SrHgGeSe4's forbidden gap is 2.42 eV. Ge2Zr has a forbidden gap of 0 eV. It is a metal.